## CsCl (cubic)
Lab-measured results
melting point: 918 K

## BaSi2O5 (orthorhombic)
Lab-measured results
melting point: 1690 K

## CaLa2S4
Lab-measured results
melting point: 2083 K

## SiO2 (β-cristobalite)
Lab-measured results
melting point: 2001 K

## Ta
Lab-measured results
melting point: 3279 K

## AlN
Lab-measured results
melting point: 3273 K

## Pb (A1)
Lab-measured results
melting point: 600 K

## ThB2O5 (monoclinic)
Lab-measured results
melting point: 1763 K

## Be (hexagonal)
Lab-measured results
melting point: 1560 K

## Kr (Fm-3m, fcc)
Lab-measured results
melting point: 115 K

## CsHSO4
Lab-measured results
melting point: 491 K

## GeBr4
Lab-measured results
melting point: 299 K